AgFe2S3 (sternbergite) | measured | unit cell a = 6.615 Å, b = 11.639 Å, c = 12.693 Å
VO2 (VO2(B), monoclinic) | measured | unit cell a = 12.03 Å, b = 3.693 Å, c = 6.42 Å
(NH4)Cr(SO4)2(H2O)12 (Pa-3, α-alum) | measured | unit cell a = 12.25 Å
NdGaO3 (GdFeO3 type) | measured | unit cell a = 5.426 Å, b = 5.502 Å, c = 7.706 Å
YbHo2Se4 (β, Yb3S4 type) | measured | unit cell a = 13.2 Å, b = 13.5 Å, c = 4 Å
TlCl3(H2O)4 (orthorhombic) | measured | unit cell a = 6.503 Å, b = 10.673 Å, c = 12.308 Å
LiMn2O4 (Fd-3m, powder, spinel) | measured | unit cell a = 8.197 Å
Li2CO3 (zabuyelite) | measured | unit cell a = 8.356 Å, b = 4.964 Å, c = 6.185 Å
HgPt3O6 (powder, orthorhombic) | measured | unit cell a = 10.334 Å, b = 7.264 Å, c = 6.286 Å
Cd2P6O17 (P21/n setting, unique axis c, gamma 111.22 deg) | measured | unit cell a = 7.566 Å, b = 5.486 Å, c = 18.082 Å
RbFeF4 (powder, phase IV, Pmab setting, 298 K) | measured | unit cell a = 7.665 Å, b = 7.632 Å, c = 6.279 Å
Na3Fe(PO4)(CO3) (bonshtedtite) | measured | unit cell a = 8.921 Å, b = 6.631 Å, c = 5.151 Å